Laboratory data

ZnS (at 600 nm, hexagonal (6mm), along c) was studied experimentally, and its refractive index equals 2.4. As measured, Al2O3 (R-3c, at 589 nm, corundum, approximate, varies with crystal direction, 293 K) is found to have a refractive index of 1.8. PbCrO4 (at 671 nm, crocoite, least principal value) was studied experimentally, and its refractive index equals 2.3. As measured, CaMgSi2O6 (C2/c, at 589 nm, diopside, natural, near-pure, 0.12% Al2O3, 0.24% Fe2O3, greatest principal value) is found to have a refractive index of 1.7.